Values from experiment

Q: What refractive index has been measured for PdCl2 (at 589 nm, PdCl2 type, least principal value)?
A: 2.145.

Task: give the experimental result for Na0.4Ca0.6Al1.6Si2.4O8 (at 589 nm, low-temperature plagioclase (labradorite), greatest principal value).
Answer: refractive index 1.568

Task: give the experimental result for HIO3 (at 633 nm, α, along [100]).
Answer: refractive index 1.99

Task: give the experimental result for GaAs (at 4000 nm).
Answer: refractive index 3.3246

Task: give the experimental result for Ba0.5Sr0.5TiO3 (film, at 850 nm, perovskite, average over 800-900 nm).
Answer: refractive index 2.19

Task: give the experimental result for KNbO3 (at 633 nm, middle principal value, 298 K).
Answer: refractive index 2.279

Task: give the experimental result for SrMoO4 (n_infinity, electronic long-wavelength limit, along c).
Answer: refractive index 1.869

Q: What refractive index has been measured for GaAs (at 1020 nm, cubic -43m)?
A: 3.5.

Q: What refractive index has been measured for Ca2SiO4 (at 589 nm, α', α'L and α'H not distinguished, greatest principal value)?
A: 1.737.

Task: give the experimental result for Zn2Cu(AsO4)2 (P-1, at 589 nm, stranskiite, least principal value).
Answer: refractive index 1.795

Task: give the experimental result for NaAl3(PO4)2(OH)4 (at 589 nm, brazilianite, least principal value).
Answer: refractive index 1.603

Q: What refractive index has been measured for ZnSe (at 10600 nm, Irtran-4 hot-pressed material)?
A: 2.4.